composition	superconducting temperature (measured) [K]
Ti0.605Zr0.395 (P63/mmc, α (equilibrium hcp), annealed)	1.1
Bi2Sr2CaCu2O8 (film, 2212, zero resistance)	80
HgBa2CaCu2O6 (film, Hg-1212, zero resistance, 1 um film on SrTiO3)	121
TbMo6S8 (Chevrel)	2
SnTe (2e+21 carriers per cm³)	0.21
Ho2Ba4Cu7O15 (Cmmm, 247, maximum Tc; O15-delta)	55
ZrV2 (homogeneous equilibrium alloy)	9.6
U (Cmcm, α, A20)	0.2
Bi2Sr2CaCu2O8 (Bi2212)	86
HoRh4B4 (oC108 (LuRh4B4 type))	1.4
NbS2	6
GdMo6S8	1.5
HoNi2B2C (approximate bulk value; reentrant near 5 K)	9
YBa2Cu3O7 (film, onset, PLD film grown at 802 C)	92
K2RbC60	22
BiRu	5.7
V0.5Ti0.4Zr0.1 (polycrystal, bcc, as cast)	5.5
Mo3Si (Pm-3n, A15)	1.7
YBa2Cu3O7 (orthorhombic 1-2-3, nominal O7-y, annealed in oxygen flow)	90
LaRhSi2 (Cmcm, CeNiSi2 type)	3.4
Ti0.94Mo0.05Al0.01 (as-quenched, modal temperature of calorimetric transition)	3.1
Ba0.6K0.4BiO3 (approximate K content)	30
HgBa2Ca2Cu3O8 (almost optimally doped)	130
Tl2Ba2CuO6 (2201)	85